- Li2SO4(H2O) (monoclinic): piezoelectric coefficient d16 (experimental) -2 pC/N